Measured properties

K3Sb (hexagonal, n-type photocathode) by measurement -> band gap 1.1 eV